| Compound | Eg (eV) |
|---|---|
| PbBi2Se4 | 0.32 |
| BiCuSeO | 0.8 |
| antimony selenide iodide (SbSeI) | 1.7 |
| (TaSe4)2I | 0.26 |